{"formula": "WC (hexagonal)", "source": "lab-measured", "resistivity [μΩ cm]": 19}
{"formula": "SnAs (298 K)", "source": "lab-measured", "resistivity [μΩ cm]": 50}
{"formula": "Cu0.418Pd0.582 (30 wt% Cu, 350 K)", "source": "lab-measured", "resistivity [μΩ cm]": 47.11}
{"formula": "Os (residual resistivity subtracted, 273 K)", "source": "lab-measured", "resistivity [μΩ cm]": 8.3}
{"formula": "Ti (conductivity, ideal phonon-limited part, 300 K)", "source": "lab-measured", "resistivity [μΩ cm]": 43.5}
{"formula": "Ti", "source": "lab-measured", "resistivity [μΩ cm]": 48.2}
{"formula": "Au0.783Cr0.070Pd0.147 (293 K)", "source": "lab-measured", "resistivity [μΩ cm]": 38.7}
{"formula": "La1.8Sr0.2CuO4 (normal state, just above Tc, along c, 30 K)", "source": "lab-measured", "resistivity [μΩ cm]": 25000}